Experimental results

composition, source, refractive index
"FeO(OH) (Pnma, at 589 nm, goethite, least principal value)", measured, 2.268
"Al2SiO5 (P-1, at 589 nm, kyanite, mean of the principal indices)", measured, 1.723
"K0.016Na0.87Ca0.114Al1.114Si2.886O8 (at 589 nm, plagioclase, natural, unheated, least principal value)", measured, 1.5346
"TlI (long-wavelength limit, n infinity)", measured, 2.6